LaTiO3 (Pnma, perovskite, G-type Ti sublattice, GxFz) | experimental | magnetic order antiferromagnetic
Er (ferromagnetic component along c, helical in c-plane) | experimental | magnetic order ferromagnetic
Gd3Fe4AlO12 (garnet) | experimental | magnetic order ferrimagnetic
Er3Fe5O12 (amorphous) | experimental | magnetic order antiferromagnetic
CrMnAs (P4/nmm, Cu2Sb type) | experimental | magnetic order antiferromagnetic
Rb2Co0.65Ni0.35F4 | experimental | magnetic order antiferromagnetic
Co (bulk) | experimental | magnetic order ferromagnetic
Dy1.2Mo6S8 | experimental | magnetic order antiferromagnetic
KMn0.29Co0.71F3 | experimental | magnetic order antiferromagnetic
CeNi2Sn2 | experimental | magnetic order antiferromagnetic
TbNiSn | experimental | magnetic order antiferromagnetic
Ce2NiGa12 (P4/nbm) | experimental | magnetic order antiferromagnetic
Nd2CuO4 (I4/mmm, T' (Nd2CuO4 type)) | experimental | magnetic order antiferromagnetic
La(Fe0.86Si0.14)13 (Fm-3c, NaZn13 type) | experimental | magnetic order ferromagnetic
Y1Gd1Tm1Ga0.8Fe4.2O12 (Ia-3d, garnet) | experimental | magnetic order ferrimagnetic
NiS (P63/mmc, NiAs type (B8_1), quenched metastable phase) | experimental | magnetic order antiferromagnetic
Cr2O3 (R-3c, hematite structure, moments along c) | experimental | magnetic order antiferromagnetic
Ni2MnGa0.88Cu0.12 | experimental | magnetic order ferromagnetic
SmPdSb (hexagonal) | experimental | magnetic order antiferromagnetic
DyAlO3 | experimental | magnetic order antiferromagnetic
YbNi4P2 (ZrFe4Si2 type) | experimental | magnetic order ferromagnetic
MnCrF5 | experimental | magnetic order antiferromagnetic
EuMo6S8 (P-1, Chevrel phase, triclinic below 109 K) | experimental | magnetic order antiferromagnetic
Bi2Sr2YCu2O8 (powder) | experimental | magnetic order antiferromagnetic
PrFeO3 (Pnma, orthorhombic perovskite, G-type) | experimental | magnetic order antiferromagnetic
MnF3 (A-type, ferromagnetic sheets coupled antiferromagnetically) | experimental | magnetic order antiferromagnetic
Cs2FeBr5(H2O) | experimental | magnetic order antiferromagnetic
FeTe (bi-stripe order) | experimental | magnetic order antiferromagnetic
Li2IrO3 (C2/m, incommensurate non-coplanar spiral) | experimental | magnetic order antiferromagnetic
Pr (at low temperature) | experimental | magnetic order antiferromagnetic
(V0.9625Cr0.0375)2O3 | experimental | magnetic order antiferromagnetic
HoMnO3 (P63cm, hexagonal, Mn3+ sublattice) | experimental | magnetic order antiferromagnetic